Experimental results

## BAs (p-type microrod about 1.15 um diameter, limited by defect and boundary scattering, 298 K)
Measured results
thermal conductivity: 186 W/(m K)

## HfB2 (1073 K)
Measured results
thermal conductivity: 70 W/(m K)

## Bi2Te3 (298 K)
Measured results
thermal conductivity: 2.5 W/(m K)

## Si3N4 (ceramic, β, textured tape-cast, y direction of sheet, 5 mass% Y2O3 additive, annealed 2773 K, along y)
Measured results
thermal conductivity: 67 W/(m K)

## Sb (373 K)
Measured results
thermal conductivity: 21.5 W/(m K)

## SiO2 (amorphous, fused silica glass, 300 K)
Measured results
thermal conductivity: 1.38 W/(m K)

## V (bcc, 293 K)
Measured results
thermal conductivity: 29 W/(m K)

## Al (288 K)
Measured results
thermal conductivity: 215.1 W/(m K)

## SiO2 (quartz, along c, 748 K)
Measured results
thermal conductivity: 5.15 W/(m K)

## Zn (solid metal)
Measured results
thermal conductivity: 119.5 W/(m K)

## Al2O3 (ceramic, 99.5% alumina, 293 K)
Measured results
thermal conductivity: 33.5 W/(m K)

## Nd2S3 (β, 373 K)
Measured results
thermal conductivity: 1.7 W/(m K)

## SiO2 (amorphous, fibre)
Measured results
thermal conductivity: 1.4 W/(m K)

## UO2.02 (7.3% porosity, 1270 K)
Measured results
thermal conductivity: 2.46 W/(m K)

## H2O (ice, 195 K)
Measured results
thermal conductivity: 3.14 W/(m K)

## Mg0.167Ni0.167Cu0.167Co0.167Zn0.167Ge0.167O
Measured results
thermal conductivity: 1.6 W/(m K)

## Ag (293 K)
Measured results
thermal conductivity: 458 W/(m K)

## Ba8Ga15Si31 (5.6e+20 carriers per cm³, lattice part, 298 K)
Measured results
thermal conductivity: 1.2 W/(m K)

## Si3N4 (ceramic, sintered body)
Measured results
thermal conductivity: 25 W/(m K)

## NbSi2 (ceramic, pressed and sintered, 298 K)
Measured results
thermal conductivity: 26 W/(m K)

## K2Bi8Se13 (β, n-type, undoped, 295 K)
Measured results
thermal conductivity: 1 W/(m K)

## Pb (573 K)
Measured results
thermal conductivity: 31 W/(m K)

## Pb (face-centered cubic, 291 K)
Measured results
thermal conductivity: 34.7 W/(m K)

## Al23O27N5 (ceramic, spinel-type ALON, 296 K)
Measured results
thermal conductivity: 12.3 W/(m K)